Measured properties

Task: give the experimental result for BaO (298.15 K).
Answer: heat capacity 47.278 J/(mol K)

Q: What heat capacity has been measured for Zr (P63/mmc, hcp, 293 K)?
A: 25.36 J/(mol K).

Task: give the experimental result for Cr2(SO4)3 (298 K).
Answer: heat capacity 281.4 J/(mol K)

Q: What heat capacity has been measured for Cd (298.15 K)?
A: 25.88 J/(mol K).

Task: give the experimental result for CrSi (298.15 K).
Answer: heat capacity 44.88 J/(mol K)

Q: What heat capacity has been measured for CaCl2?
A: 72.59 J/(mol K).

Q: What heat capacity has been measured for La (hexagonal close-packed, 273 K)?
A: 27.8 J/(mol K).

Task: give the experimental result for SiO2 (amorphous, 300 K).
Answer: heat capacity 47.7 J/(mol K)

Q: What heat capacity has been measured for Li2SO4 (298.15 K)?
A: 120.96 J/(mol K).

Q: What heat capacity has been measured for V (Im-3m, bcc, 298 K)?
A: 24.8 J/(mol K).

Task: give the experimental result for CsI (CsCl type).
Answer: heat capacity 52.8 J/(mol K)

Q: What heat capacity has been measured for Cu2O (298 K)?
A: 63.6 J/(mol K).

Task: give the experimental result for Hg2I2 (298 K).
Answer: heat capacity 105.9 J/(mol K)

Q: What heat capacity has been measured for KBrO3 (298 K)?
A: 104.9 J/(mol K).

Task: give the experimental result for Mn (α, 273 K).
Answer: heat capacity 25.7 J/(mol K)

Q: What heat capacity has been measured for Sc (column labelled Cv in source, 298 K)?
A: 25.5 J/(mol K).

Q: What heat capacity has been measured for Mg?
A: 25.23 J/(mol K).

Q: What heat capacity has been measured for Na (at STP)?
A: 28.19 J/(mol K).

Task: give the experimental result for CrCl3 (298 K).
Answer: heat capacity 91.78 J/(mol K)

Q: What heat capacity has been measured for Ni (mean over 0-100 C, 273 to 373 K)?
A: 25.3 J/(mol K).

Task: give the experimental result for Rb (constant value given for 298-312 K, 298 to 312 K).
Answer: heat capacity 30.4 J/(mol K)

Q: What heat capacity has been measured for S?
A: 23.5 J/(mol K).

Task: give the experimental result for Sn (273 K).
Answer: heat capacity 26.6 J/(mol K)

Q: What heat capacity has been measured for Al2Si2O7(H2O)2 (298 K)?
A: 246.1 J/(mol K).

Q: What heat capacity has been measured for Ta (mean over the range, 273 to 373 K)?
A: 25.3 J/(mol K).

Q: What heat capacity has been measured for NaCl (298 K)?
A: 50.075 J/(mol K).

Q: What heat capacity has been measured for SrO (Fm-3m, B1, 298 K)?
A: 45.4 J/(mol K).

Q: What heat capacity has been measured for SiO2 (amorphous, 99.5% silica glass, nominal)?
A: 45 J/(mol K).

Task: give the experimental result for Pb (293 K).
Answer: heat capacity 27.1 J/(mol K)

Task: give the experimental result for Be (298 K).
Answer: heat capacity 17.7 J/(mol K)

Task: give the experimental result for Hg2F2 (tetragonal, 298 K).
Answer: heat capacity 100.4 J/(mol K)

Task: give the experimental result for NaCl (rock salt, 273 K).
Answer: heat capacity 49.8 J/(mol K)